Measured properties

Ti0.88Al0.12 (β, chemical diffusion, for Al, 1256 to 1523 K) | lab-measured | activation energy of diffusion 106.8 kJ/mol
MgO (for Co, 1273 to 2083 K) | lab-measured | activation energy of diffusion 198.84 kJ/mol
Zr0.9897Nb0.0103 (for Nb, 1173 to 1473 K) | lab-measured | activation energy of diffusion 128.1 kJ/mol
Fe73Al27 (Im-3m, A2, for Mn) | lab-measured | activation energy of diffusion 231 kJ/mol